How wide is the band gap in SmFeO3? It's about 2.06 eV.

FeTi has a band gap of 0 eV. It is a metal.